Q: What breakdown field has been measured for PbZrO3 (film)?
A: 764 kV/cm.

Q: What breakdown field has been measured for TiO2 (ceramic)?
A: 150 kV/cm.

Task: give the experimental result for AlN (commercial packaging insulator).
Answer: breakdown field 200 kV/cm

Task: give the experimental result for GaSb (F-43m, zincblende).
Answer: breakdown field 50 kV/cm

Task: give the experimental result for Al2O3 (R-3c, ceramic, α, 99.9% pure, 3.99 g/cm3, 60 Hz AC rms, 0.13 cm thick).
Answer: breakdown field 200.7 kV/cm

Q: What breakdown field has been measured for GaAs (F-43m, zincblende)?
A: 600 kV/cm.

Q: What breakdown field has been measured for AlN (manufacturer's data)?
A: 200 kV/cm.

Task: give the experimental result for Ba0.85Ca0.15Ti0.90Zr0.10O3 (film, relaxor, energy-storage test).
Answer: breakdown field 2000 kV/cm

Q: What breakdown field has been measured for Na0.5Bi0.5Ti0.7Hf0.1Zr0.1Sn0.1O3 (film, relaxor ferroelectric film)?
A: 4581 kV/cm.

Q: What breakdown field has been measured for Ba0.91Bi0.09Ti0.91Yb0.09O3 (ceramic)?
A: 93 kV/cm.

Q: What breakdown field has been measured for Ta2O5 (film, reactively sputtered)?
A: 4000 kV/cm.

Task: give the experimental result for Bi0.323Na0.2975Sr0.21675K0.15Ti0.85Nb0.15O3 (ceramic).
Answer: breakdown field 290 kV/cm